Reported measurements

By experiment, one obtains for Si (maximum, for As) a solid solubility of 1.9e+21 per cm³. Measurements on Si (maximum, for O, 1683 K) yield a solid solubility of 2e+18 per cm³. Measurements on Si (for Sn, 1373 K) yield a solid solubility of 5e+19 per cm³. Measurements on Si (for Ni, 1373 K) yield a solid solubility of 3e+17 per cm³.